Laboratory data

Al2O3 (1273 K) was studied experimentally, and its thermal conductivity equals 6.3 W/(m K).
CoF2 (rod axis 26 deg from c-axis, 150 K) was studied experimentally, and its thermal conductivity equals 16 W/(m K).
KGd(WO4)2 (along b, 101 K) was studied experimentally, and its thermal conductivity equals 6.8 W/(m K).
Cu2Ge0.5Sn0.5Se3 (as synthesised, not annealed) was studied experimentally, and its thermal conductivity equals 3.6 W/(m K).
As measured, BeO (ceramic, 99% BeO ceramic, 298 K) is found to have a thermal conductivity of 240 W/(m K).
C (diamond) was studied experimentally, and its thermal conductivity equals 2300 W/(m K).
As measured, SiC (298 K) is found to have a thermal conductivity of 272 W/(m K).
SiO2 (α-quartz, in the basal plane, 223 K) was studied experimentally, and its thermal conductivity equals 8.6 W/(m K).